{"formula": "Al (chemical diffusion, 0.5 at% Ag, for Ag, 773 to 868 K)", "source": "measured", "activation energy of diffusion [kcal/mol]": 28.8}
{"formula": "ZnSb (for Sn, 673 to 756 K)", "source": "measured", "activation energy of diffusion [kcal/mol]": 36}
{"formula": "Hf (β (bcc), low-temperature term of two-exponential fit, for Hf)", "source": "measured", "activation energy of diffusion [kcal/mol]": 38.7}
{"formula": "U (Im-3m, γ, bcc, for U, 1080 to 1342 K)", "source": "measured", "activation energy of diffusion [kcal/mol]": 26.5}